By experiment, one obtains for TlClO3 (R3m, trigonal) a density of 5.5 g/cm³.
Measurements on La (Fm-3m, β, ccp, phase stable 310 to 868 C) yield a density of 6.186 g/cm³.
By experiment, one obtains for K3Na(SO4)2 (P-3m1, glaserite (aphthitalite)) a density of 2.7 g/cm³.
Measurements on Mn (Fm-3m, γ, fcc, 1368 K) yield a density of 6.335 g/cm³.
Measurements on Cu6Sb (horsfordite) yield a density of 8.812 g/cm³.
Measurements on B4C (ceramic, hot-pressed, minor free carbon phase) yield a density of 2.53 g/cm³.
By experiment, one obtains for Cu2HgSnSe4 (tetragonal, experimental density) a density of 6.47 g/cm³.
Measurements on Ca3(PO4)2 (P63/mmc, α′-TCP, theoretical density from cell, high-temperature polymorph) yield a density of 2.702 g/cm³.
By experiment, one obtains for CaSO4 (anhydrite, given as specific gravity) a density of 2.9 g/cm³.
Measurements on ZrSi2 (orthorhombic, theoretical density) yield a density of 4.88 g/cm³.
By experiment, one obtains for U (Cmcm, α, theoretical density from lattice constants, 298 K) a density of 19.04 g/cm³.
Measurements on NiS (millerite (β)) yield a density of 5.27 g/cm³.